formula	defect level below the conduction band (experimental) [eV]
Si (double acceptor, -/2- transition, thermal activation energy, for CuH complex)	0.36
Si (donor, low impurity concentration, for P)	0.045